Reported measurements

When Ba5.1Nd8.6Ti18O54 (ceramic, microwave frequency, hot-pressed) is measured, the static permittivity is 99.

Researchers measured SiO2 (amorphous, vitreous silica, at 1 MHz, high hydroxyl, low alkali, 298 K) and found that its static permittivity is 3.95.